## Dy (approximate)
Lab-measured results
Debye temperature: 185 K

## Mn2SiO4 (elastic, 300 K)
Lab-measured results
Debye temperature: 535 K

## Al2O3 (elastic, 1800 K)
Lab-measured results
Debye temperature: 924 K

## O2 (solid, determined at T about half the Debye temperature, calorimetric)
Lab-measured results
Debye temperature: 90 K